Laboratory data

## Si (intrinsic, for Sb)
Measured results
activation energy of diffusion: 3.98 eV